PdH is a metallic conductor, and has no band gap.

With a band gap of 4.9 eV, LiH3(SeO3)2 is a wide-gap material.